Experimental results

composition	optical gap (measured) [eV]
Ga2O3 (film, direct, MOCVD film about 130 nm thick on Si, ellipsometry)	5.1
GaAs (amorphous, film, As-rich, As/Ga = 1.22, deposited at 40 C, optical absorption)	1.2
PbSe (300 K)	0.3
Pb4SCl6 (Pb4SeBr6 type, reflection spectra)	2.5
GeTe (amorphous, Tauc extrapolation, optical absorption, 298 K)	0.7
GaAs (amorphous, film, flash-evaporated, as-deposited, spectrophotometry and PDS)	1.0
Zn0.84Co0.16O (film, 90 and 196 nm thick films, Tauc plot)	3.4
ZnO (film, Al-doped, aerosol-assisted CVD from methanol and ethyl acetate)	3.2